## MoSe2 (hexagonal, 298 K)
Measured results
unit cell: a = 3.288 Å, c = 12.9 Å